{"formula": "Bi (along c, 300 K)", "source": "measured", "thermal conductivity [W/(m K)]": 6}
{"formula": "Ti3Si0.5Ge0.5C2 (312 MAX phase, lattice part, 298 K)", "source": "measured", "thermal conductivity [W/(m K)]": 1}
{"formula": "Fe0.9694Al0.0306", "source": "measured", "thermal conductivity [W/(m K)]": 37.2}
{"formula": "Si3N4 (ceramic, hot-pressed, 1 wt% magnesia additive, 298 K)", "source": "measured", "thermal conductivity [W/(m K)]": 32}